composition	extinction coefficient (experimental)
Co (at 1240 nm, in the basal plane)	5.94
Sb2S3 (at 589 nm, stibnite, orange light, near D line, along b)	0.723